Measured properties

As measured, W (Im-3m, bcc, for W) is found to have a diffusion prefactor D0 of 0.04 cm²/s.
GaAs (low concentration limit, for Mn) was studied experimentally, and its diffusion prefactor D0 equals 0.65 cm²/s.
Zn (for Hg, in the basal plane) was studied experimentally, and its diffusion prefactor D0 equals 0.073 cm²/s.
KBr (thermal anneal, no irradiation, for Mg, 673 to 883 K) was studied experimentally, and its diffusion prefactor D0 equals 4.18e-06 cm²/s.
NiCr2O4 (polycrystal, for Ni, 1133 to 1550 K) was studied experimentally, and its diffusion prefactor D0 equals 0.0015 cm²/s.
As measured, NiO (Fm-3m, rock-salt, in O2, for Ni, 1453 to 2033 K) is found to have a diffusion prefactor D0 of 0.048 cm²/s.
As measured, InSb (for Ni, 713 to 783 K) is found to have a diffusion prefactor D0 of 1e-07 cm²/s.
As measured, CsI (for Tl, 713 to 843 K) is found to have a diffusion prefactor D0 of 27.3 cm²/s.